Task: give the experimental result for BN (P63/mmc, hexagonal, graphite-like).
Answer: unit cell a = 2.5 Å, c = 6.67 Å

Q: What unit cell has been measured for Na4P4O12?
A: a = 13.81 Å, b = 13.63 Å, c = 6.03 Å.

Q: What unit cell has been measured for Ca4In2N (tetragonal)?
A: c = 29.08 Å.

Q: What unit cell has been measured for SnO2 (P42/mnm, film, rutile, sputtered at oblique incidence, annealed at 500 °C)?
A: a = 4.76 Å, c = 3.19 Å.

Q: What unit cell has been measured for TiC (fcc)?
A: a = 4.3 Å.

Q: What unit cell has been measured for AgCd (hP2, 673 K)?
A: a = 3.02 Å, c = 4.86 Å.

Q: What unit cell has been measured for (NH4)3ScF6 (tetragonal)?
A: a = 6.49 Å, c = 9.45 Å.

Task: give the experimental result for K2Sr(SO4)2 (R-3m, kalistrontite).
Answer: unit cell a = 5.46 Å, c = 20.84 Å

Q: What unit cell has been measured for Sr2LaFe3O8.94 (R-3c, powder, distorted perovskite)?
A: a = 5.48 Å, c = 13.39 Å.

Q: What unit cell has been measured for In0.53Ga0.47As (300 K)?
A: a = 5.87 Å.

Task: give the experimental result for SiP2O7 (K6_1).
Answer: unit cell a = 7.46 Å

Q: What unit cell has been measured for FeSO4F (monoclinic, chemically delithiated from LiFeSO4F)?
A: a = 7.3 Å, b = 7.08 Å, c = 7.31 Å.

Task: give the experimental result for Ca2K2(SO4)3 (Ca langbeinite, P212121).
Answer: unit cell a = 10.33 Å, b = 10.5 Å, c = 10.18 Å

Task: give the experimental result for Ba3ZnU2O9 (ordered perovskite).
Answer: unit cell a = 8.54 Å

Q: What unit cell has been measured for BaMoO4 (powder, tetragonal, solid-state reaction at 900 C for 15 h)?
A: a = 5.61 Å, c = 12.7 Å.

Q: What unit cell has been measured for Fe2(MoO4)3 (monoclinic, 298 K)?
A: a = 15.69 Å, b = 9.23 Å, c = 18.21 Å.

Task: give the experimental result for Fe2Al9Si4O22(OH)2 (staurolite, 298 K).
Answer: unit cell a = 7.9 Å, b = 16.65 Å, c = 5.63 Å

Task: give the experimental result for Sr2(Ta0.88Nb0.12)2O7 (573 K).
Answer: unit cell a = 3.97 Å, b = 27.25 Å, c = 5.71 Å

Task: give the experimental result for Mn3Al2Si3O12 (Ia-3d, garnet).
Answer: unit cell a = 11.64 Å

Task: give the experimental result for Se (γ-Se8 (monoclinic), P21/c setting, 293 K).
Answer: unit cell a = 15.02 Å, b = 14.71 Å, c = 8.79 Å

Task: give the experimental result for RuO2 (tetragonal).
Answer: unit cell a = 4.49 Å, c = 3.11 Å

Q: What unit cell has been measured for AcPO4(H2O)0.5 (hexagonal LaPO4.1/2H2O type)?
A: a = 7.21 Å, c = 6.64 Å.

Task: give the experimental result for InCeS3 (orthorhombic).
Answer: unit cell a = 11.78 Å, b = 20.96 Å, c = 3.95 Å

Q: What unit cell has been measured for TiB?
A: a = 6.12 Å, b = 3.06 Å, c = 4.56 Å.